Reported measurements

When Fe (100 g load, average, natural mineral) is measured, the Vickers hardness is 158 kgf/mm².
When Y (298 K) is measured, the Vickers hardness is 99 kgf/mm².
When Si3N4 (hexagonal) is measured, the Vickers hardness is 3200 kgf/mm².
Researchers measured Ag (soft state, approximate) and found that its Vickers hardness is 30 kgf/mm².
Researchers measured TiC (HV1, average value) and found that its Vickers hardness is 3500 kgf/mm².
When Pd (annealed) is measured, the Vickers hardness is 38 kgf/mm².
When Ni2B (load 0.05 kgf, 1064 K) is measured, the Vickers hardness is 150 kgf/mm².
When Pu (P21/m, polycrystal, alpha, microhardness, 25 g load, unalloyed, 298 K) is measured, the Vickers hardness is 295 kgf/mm².